As measured, TlBa2Ca3Cu4O11 (Tl-1234, approximate, typical value) is found to have a superconducting temperature of 120 K.

As measured, ErMo6S8 is found to have a superconducting temperature of 2.2 K.

As measured, Hg (solid) is found to have a superconducting temperature of 4.15 K.

As measured, Hg (solid, approximate value) is found to have a superconducting temperature of 4.1 K.

As measured, Sr2CuO2(CO3)0.85(BO3)0.15 (powder, approximate onset, as sintered at ambient pressure, not bulk superconductivity) is found to have a superconducting temperature of 25 K.

As measured, TmBa2Cu3O7 (oxygen-deficient) is found to have a superconducting temperature of 86 K.

V3Ge (polycrystal) was studied experimentally, and its superconducting temperature equals 6.1 K.

As measured, Pr0.5Pt4Ge12 (polycrystal, nominal composition, impurity phases present) is found to have a superconducting temperature of 7.66 K.

Na0.33TaS2 was studied experimentally, and its superconducting temperature equals 4.7 K.

As measured, Bi2Sr2Ca2Cu3O10 (approximate value) is found to have a superconducting temperature of 115 K.

La0.9Y0.1Co2B2 was studied experimentally, and its superconducting temperature equals 4.2 K.

Nb3Au0.95Rh0.05 was studied experimentally, and its superconducting temperature equals 11 K.

Mo0.2Nb0.2Ta0.2V0.2W0.2C0.9 (Fm-3m, NaCl type) was studied experimentally, and its superconducting temperature equals 3.4 K.

Nb0.55Rh0.45 (amorphous) was studied experimentally, and its superconducting temperature equals 5.13 K.

NbO was studied experimentally, and its superconducting temperature equals 0.9 K.

Bi2Sr2Ca2Cu3O10 (nominal composition) was studied experimentally, and its superconducting temperature equals 110 K.